Experimental results

Experiment gives FeTiO3 (ilmenite, 298 K) a formation enthalpy of -1232 kJ/mol.
Experiments find that SeO2 (298 K) has a formation enthalpy of -238.5 kJ/mol.